{"formula": "AlN (infrared)", "source": "lab-measured", "refractive index": 2.1}
{"formula": "Zn3(AsO4)2(H2O)8 (C2/m, at 589 nm, koettigite, natural crystal, some Co and Ni for Zn, greatest principal value)", "source": "lab-measured", "refractive index": 1.671}